Ni₃Mn has a forbidden gap of 0 eV. It is a metal. What is the forbidden gap of Ni₃Th₇? It has none, as it is a metal.